[measured] BaB2O4 (β, d22): second-harmonic coefficient = 2.22 pm/V
[measured] LiTaO3 (d22): second-harmonic coefficient = 2.1 pm/V
[measured] TeO2 (at 1318 nm, tetragonal, d14): second-harmonic coefficient = 0.34 pm/V
[measured] LiIO3 (d33): second-harmonic coefficient = -4.3 pm/V
[measured] BaB2O4 (β, d22): second-harmonic coefficient = -2.2 pm/V
[measured] KH2PO4 (at 694.3 nm, d36): second-harmonic coefficient = 0.48 pm/V
[measured] SiO2 (α-quartz, d11): second-harmonic coefficient = 0.3 pm/V
[measured] KNbO3 (d31): second-harmonic coefficient = 13.8 pm/V
[measured] KH2PO4 (d36): second-harmonic coefficient = 0.44 pm/V
[measured] LiB3O5 (d23 (= d34), principal dielectric axes): second-harmonic coefficient = 0.85 pm/V
[measured] KH2AsO4 (at 1060 nm, d36): second-harmonic coefficient = 0.52 pm/V
[measured] BaTiO3 (d33): second-harmonic coefficient = 6.7 pm/V
[measured] Ba2NaNb5O15 (d31): second-harmonic coefficient = -12 pm/V
[measured] LiKSO4 (at 694.3 nm, d33, relative to KDP d36): second-harmonic coefficient = 0.71 pm/V
[measured] LiIO3 (d15): second-harmonic coefficient = 5.5 pm/V
[measured] Ag3AsS3 (R3c, at 10600 nm, proustite, d22, absolute value, measured relative to GaAs d36): second-harmonic coefficient = 16.6 pm/V